Experimental results

When Gd0.73Mg0.27 (amorphous) is measured, the Curie temperature is 130 K.